{"formula": "Si (acceptor, for Tl)", "source": "measured", "defect level above the valence band [eV]": 0.23}
{"formula": "GaAs (acceptor (-/0), substitutional on cation site, for Ni)", "source": "measured", "defect level above the valence band [eV]": 0.35}
{"formula": "Cd0.1Zn0.9Se (Cr 2+/1+ level, optical ionization energy from fit to photoionization spectrum, for Cr, 4 K)", "source": "measured", "defect level above the valence band [eV]": 2.215}
{"formula": "Ge (Sb co-doped, Sb between one and two times Zn concentration, for Zn)", "source": "measured", "defect level above the valence band [eV]": 0.09}
{"formula": "GaAs (acceptor, Cu on Ga site (tentative assignment), for Cu)", "source": "measured", "defect level above the valence band [eV]": 0.156}
{"formula": "GaP (acceptor, neutral state ionization, for Co)", "source": "measured", "defect level above the valence band [eV]": 0.41}
{"formula": "GaAs (V3+/V2+ transition, V on Ga site, optical ionisation onset, for V, 1.6 K)", "source": "measured", "defect level above the valence band [eV]": 1.37}
{"formula": "Si (hole trap, for Fe_i-H complex (interstitial Fe, hydrogen))", "source": "measured", "defect level above the valence band [eV]": 0.31}
{"formula": "GaAs (double acceptor, Cu on Ga site, for Cu)", "source": "measured", "defect level above the valence band [eV]": 0.5}
{"formula": "Ge (donor, for Co)", "source": "measured", "defect level above the valence band [eV]": 0.09}
{"formula": "Ge (acceptor, one of two levels, for Mn)", "source": "measured", "defect level above the valence band [eV]": 0.42}
{"formula": "Si (acceptor, attributed to an electronically active Pt complex, for Pt)", "source": "measured", "defect level above the valence band [eV]": 0.42}
{"formula": "Cu2S (digenite, acceptor, first ionization, high-temperature phase, for Cu vacancy)", "source": "measured", "defect level above the valence band [eV]": 0.55}
{"formula": "Ge (acceptor, for Mn, 300 K)", "source": "measured", "defect level above the valence band [eV]": 0.16}
{"formula": "Ge (acceptor, upper of two levels, for Fe)", "source": "measured", "defect level above the valence band [eV]": 0.47}
{"formula": "Si (hole trap, for Fe2V complex (two interstitial Fe + vacancy))", "source": "measured", "defect level above the valence band [eV]": 0.53}
{"formula": "GaAs (deep acceptor, for Co, 300 K)", "source": "measured", "defect level above the valence band [eV]": 0.16}
{"formula": "Ge (lowest acceptor level, for Au)", "source": "measured", "defect level above the valence band [eV]": 0.15}
{"formula": "Si (neutron-irradiated p-type, hole trap, tentative assignment, for divacancy)", "source": "measured", "defect level above the valence band [eV]": 0.18}
{"formula": "Ge (interstitial Cu, hole trap in quenched Ge, for Cu)", "source": "measured", "defect level above the valence band [eV]": 0.23}
{"formula": "Si (acceptor, for Pt)", "source": "measured", "defect level above the valence band [eV]": 0.92}
{"formula": "Si (acceptor (0/-), for Zn)", "source": "measured", "defect level above the valence band [eV]": 0.26}
{"formula": "Si (acceptor, 2.40e16 cm-3 B, for B)", "source": "measured", "defect level above the valence band [eV]": 0.043}
{"formula": "Si (double acceptor, Zn 2-/1- level when unoccupied, optical threshold, for Zn)", "source": "measured", "defect level above the valence band [eV]": 0.58}